{"formula": "TcP4 (r (orthorhombic), 298 K)", "source": "experimental", "unit cell": "a = 6.238 Å, b = 9.215 Å, c = 10.837 Å"}
{"formula": "ZnFe2O4 (Fd-3m, spinel)", "source": "experimental", "unit cell": "a = 8.416 Å"}
{"formula": "WC (hexagonal)", "source": "experimental", "unit cell": "a = 2.9 Å, c = 2.831 Å"}
{"formula": "Zr5Si3 (P63/mcm, Mn5Si3 type, carbon-stabilised)", "source": "experimental", "unit cell": "a = 7.88 Å"}
{"formula": "Cr0.4Fe0.6Ge4 (powder, pseudo-tetragonal, β-NiHg4-related, synthesized at 6 GPa, quenched, 298 K)", "source": "experimental", "unit cell": "a = 11.055 Å, b = 10.865 Å, c = 5.529 Å"}
{"formula": "Li0.005Ni0.995O1.057 (NaCl-type, 298 K)", "source": "experimental", "unit cell": "a = 4.167 Å"}
{"formula": "Nd0.85K0.15MnO3 (film, 298 K)", "source": "experimental", "unit cell": "a = 5.487 Å, b = 5.439 Å, c = 7.694 Å"}
{"formula": "CuAl2 (θ' (tetragonal), metastable precipitate in Al matrix)", "source": "experimental", "unit cell": "a = 4.04 Å, c = 5.8 Å"}